{"formula": "Ga (195 to 291 K)", "source": "experimental", "volume thermal expansion coefficient [10⁻⁶/K]": 53}
{"formula": "Zn (P63/mmc, hcp, 293 to 673 K)", "source": "experimental", "volume thermal expansion coefficient [10⁻⁶/K]": 89}
{"formula": "KF (303 to 348 K)", "source": "experimental", "volume thermal expansion coefficient [10⁻⁶/K]": 110}
{"formula": "Mg(OH)2 (brucite, 298 K)", "source": "experimental", "volume thermal expansion coefficient [10⁻⁶/K]": 62}
{"formula": "H2O (ice, solid (ice), 273 K)", "source": "experimental", "volume thermal expansion coefficient [10⁻⁶/K]": 167}
{"formula": "CoF2 (P42/mnm, rutile, 298 K)", "source": "experimental", "volume thermal expansion coefficient [10⁻⁶/K]": 24.5}
{"formula": "RhAs2 (monoclinic, 300 K)", "source": "experimental", "volume thermal expansion coefficient [10⁻⁶/K]": 24}
{"formula": "CaAl2Si2O8 (plagioclase (anorthite))", "source": "experimental", "volume thermal expansion coefficient [10⁻⁶/K]": 14.8}
{"formula": "MgAl2O4 (spinel, 293 K)", "source": "experimental", "volume thermal expansion coefficient [10⁻⁶/K]": 16.2}
{"formula": "Ca3Al2Si3O12 (Ia-3d, garnet, natural sample, 298 to 948 K)", "source": "experimental", "volume thermal expansion coefficient [10⁻⁶/K]": 26.9}
{"formula": "SiO2 (stishovite, 291 to 873 K)", "source": "experimental", "volume thermal expansion coefficient [10⁻⁶/K]": 16.4}
{"formula": "Fe2SiO4 (Fd-3m, ahrensite, anhydrous, 298 K)", "source": "experimental", "volume thermal expansion coefficient [10⁻⁶/K]": 23}
{"formula": "Zn (P63/mmc, hcp, 273 K)", "source": "experimental", "volume thermal expansion coefficient [10⁻⁶/K]": 83.3}
{"formula": "Hg2Cl2 (I4/mmm, calomel, 293 to 423 K)", "source": "experimental", "volume thermal expansion coefficient [10⁻⁶/K]": 103}
{"formula": "Al2O3 (R-3c, corundum structure)", "source": "experimental", "volume thermal expansion coefficient [10⁻⁶/K]": 20.3}
{"formula": "Mg (hexagonal, 298 K)", "source": "experimental", "volume thermal expansion coefficient [10⁻⁶/K]": 75}